| formula | melting point [K], measured |
|---|---|
| Ni3Al (Pm-3m, L12) | 1660 |